As measured, Pa (body-centered tetragonal) is found to have a density of 15.37 g/cm³. As measured, (UO2)(MoO4)(H2O)4 (P21/c, umohoite, calculated from X-ray cell) is found to have a density of 4.93 g/cm³. Na2Ga2GeSSe5 (orthorhombic, from X-ray cell) was studied experimentally, and its density equals 3.939 g/cm³. Fe2GeSe4 (orthorhombic) was studied experimentally, and its density equals 5.42 g/cm³. K2MnF6 (P-3m1, trigonal, K2GeF6 type) was studied experimentally, and its density equals 3.125 g/cm³. As measured, NaI (Tl-activated, small amount) is found to have a density of 3.67 g/cm³. As measured, NH4SO3NH2 (293 K) is found to have a density of 1.77 g/cm³. Ca2Al2SiO6(OH)2 (I-43m, bicchulite, X-ray density) was studied experimentally, and its density equals 2.824 g/cm³. Al2O3 (ruby, Cr-doped, 1.6e19 cm-3, 300 K) was studied experimentally, and its density equals 3.99 g/cm³. Sb (300 K) was studied experimentally, and its density equals 6.86 g/cm³. Fe3O4 was studied experimentally, and its density equals 5.11 g/cm³. As measured, Cs24In12Nb2As18 (triclinic, calculated from X-ray cell) is found to have a density of 4.952 g/cm³. As measured, RbMnF3 (298 K) is found to have a density of 4.3 g/cm³. UAl21W2 was studied experimentally, and its density equals 5.115 g/cm³. As measured, Ce (Fm-3m, α, fcc, phase stable below -177 C) is found to have a density of 8.23 g/cm³. As measured, KCl (sylvite, specific gravity) is found to have a density of 1.993 g/cm³.